Values from experiment

As measured, Al4C3 (at 589 nm, single value) is found to have a refractive index of 2.7.